Laboratory data

As4S4 (at 589 nm, realgar, middle principal value) | experimental | refractive index 2.7
LiNb0.19Ta0.81O3 (at 589.3 nm, in the basal plane, 293 K) | experimental | refractive index 2.2
KAlSi3O8 (at 589 nm, orthoclase (adularia), middle principal value) | experimental | refractive index 1.5
CsIn(SO4)2(H2O)12 (at 656.3 nm, alum) | experimental | refractive index 1.5
CuSeO3(H2O)2 (at 589 nm, orthorhombic, greatest principal value) | experimental | refractive index 1.7
PbCrO4 (P21/c, at 589 nm, crocoite, least principal value) | experimental | refractive index 2.3
AsI3 (R-3, at 656 nm, D0_5, trigonal, in the basal plane) | experimental | refractive index 2.6
CdS (at 530 nm, hexagonal, in the basal plane) | experimental | refractive index 2.6
Mg3Si4O10(OH)2 (at 589 nm, talc, triclinic, middle principal value) | experimental | refractive index 1.6
BaSi2O5(H2O)3 (at 589 nm, krauskopfite, least principal value) | experimental | refractive index 1.6
Pt(N2H4)2Cl2 (isomer with N2H4 trans to Cl, middle principal value) | experimental | refractive index 1.8
Pb5(PO4)3Cl (at 589 nm, pyromorphite, along c, 298 K) | experimental | refractive index 2
(NH4)4Th(SO4)4(H2O)2 (greatest principal value) | experimental | refractive index 1.6
PbWO4 (at 589 nm, raspite, least principal value) | experimental | refractive index 2.3
TiO2 (film, visible) | experimental | refractive index 2.6
LiAlSi2O6 (at 589 nm, spodumene, single representative index of anisotropic mineral) | experimental | refractive index 1.7
HCaAsO4(H2O)3 (at 589 nm, middle principal value) | experimental | refractive index 1.5
SiO2 (amorphous, at 230.21 nm, 744 K) | experimental | refractive index 1.5
NaH2PO4(H2O)2 (at 589 nm) | experimental | refractive index 1.5
(NH4)2PdCl4 (at 589 nm, along c) | experimental | refractive index 1.6
Mn7(AsO4)2(OH)8 (at 589 nm, allactite, greatest principal value) | experimental | refractive index 1.8
K2Mg(SO4)2(H2O)4 (at 589 nm, leonite, greatest principal value) | experimental | refractive index 1.5
Na2Ca3Si6O16 (at 589 nm, orthorhombic, middle principal value) | experimental | refractive index 1.6
Mg2Al2(CO3)4(OH)2(H2O)15 (at 589 nm, indigirite, along c) | experimental | refractive index 1.5
PbO (at 671 nm, massicot, greatest principal value) | experimental | refractive index 2.7
CaMoO4 (I41/a, scheelite) | experimental | refractive index 2
As2S3 (amorphous, at 5300 nm) | experimental | refractive index 2.4
Na2BaAl4Si4O16 (at 589 nm, banalsite, greatest principal value) | experimental | refractive index 1.6
Al2O3 (at 458 nm, sapphire) | experimental | refractive index 1.8
Ge20Sb15Se65 (amorphous, at 3000 nm) | experimental | refractive index 2.6
TiO2 (at 589 nm, tetragonal, in the basal plane) | experimental | refractive index 2.6
CaAl3(PO4)(SO4)(OH)6 (R-3m, at 589 nm, woodhouseite, along c) | experimental | refractive index 1.6